Values from experiment

[lab-measured] H8Si8O12 (average in molecular crystal, for Si-O): bond length = 1.6 Å
[lab-measured] Hg(NH3)2Br2 (cubic, for Hg-N): bond length = 2.11 Å